Reported measurements

Measurements on Bi0.95Ce0.05NbO4 (ceramic, at microwave frequency) yield a static permittivity of 46.4.

By experiment, one obtains for NiWO4 (component 11, 5-500 kHz, along a, 298 K) a static permittivity of 17.4.

By experiment, one obtains for Nd2Ba0.5Ca0.5ZnO5 (ceramic, at microwave frequency) a static permittivity of 26.4.

By experiment, one obtains for Al2O3 (ceramic, approximate, microwave substrate) a static permittivity of 9.5.